Values from experiment

- Nb0.05Ta0.95 (4.2 K): thermal conductivity (lab-measured) 17.5 W/(m K)
- Ti (polycrystal, 373 K): thermal conductivity (lab-measured) 20.7 W/(m K)
- Ni (293 K): thermal conductivity (lab-measured) 90.03 W/(m K)
- Al2O3 (ceramic, 99.5% alumina, 298 K): thermal conductivity (lab-measured) 34.7 W/(m K)
- SiC (α, 300 K): thermal conductivity (lab-measured) 490 W/(m K)
- Fe0.999Ni0.001Si2 (Cmce, polycrystal, β, 98.3% dense, nominal composition, 300 K): thermal conductivity (lab-measured) 8.25 W/(m K)
- NaCl (500 K): thermal conductivity (lab-measured) 3.4 W/(m K)
- Ag (873 K): thermal conductivity (lab-measured) 386 W/(m K)